Experiment gives Cu7In3 (γ, triclinic) a unit cell of a = 10.071 Å, b = 9.126 Å, c = 6.724 Å.

Experiments find that Na15Pb4 (I-43d, D8_6) has a unit cell of a = 13.29 Å.

Experiments find that CuGd3SiS7 (hexagonal) has a unit cell of a = 9.946 Å.

Experiments find that ZnTl4(P3O9)2 has a unit cell of a = 7.213 Å, c = 19.625 Å.

Experiments find that AgGaSiSe4 (orthorhombic) has a unit cell of a = 63.239 Å, b = 7.142 Å, c = 12.407 Å.

Experiments find that TaBr4 (orthorhombic) has a unit cell of c = 7.21 Å.

Experiment gives Ni2Si (P63/mmc, θ (Ni2In type)) a unit cell of a = 3.805 Å, c = 4.89 Å.

Experiments find that BaTiO3 (P63/mmc, hexagonal) has a unit cell of a = 5.74 Å, c = 14.05 Å.

Experiment gives MnTi1.5O4 (Fd-3m, spinel) a unit cell of a = 8.48 Å.

Experiments find that NbO (ordered defect NaCl) has a unit cell of a = 4.21 Å.

Experiments find that Ce (Fm-3m, fcc, low-temperature fcc phase, stable below the dhcp phase) has a unit cell of a = 4.85 Å.

Experiment gives SrZrO3 (perovskite, distorted perovskite, multiple cell) a unit cell of a = 8.21 Å, b = 8.21 Å, c = 8.21 Å.